Laboratory data

formula & method & Schottky barrier for holes [eV] \\
\hline
C (Fd-3m, diamond, early work, conflicting values reported, with Au) & experiment & 1.35 \\
GaAs (Fermi level above valence maximum at interface, from Schottky barrier data, with Al) & experiment & 0.62 \\